Experiment gives Al (wire, printed as specific gravity) a density of 2.7 g/cm³.